Laboratory data

compound & method & bulk plasmon energy [eV] \\
\hline
C (diamond, approximate centre of broad peak) & experiment & 34 \\
Li & experiment & 7.5 \\
TiN & experiment & 25.5 \\
GeTe (amorphous, film) & experiment & 17 \\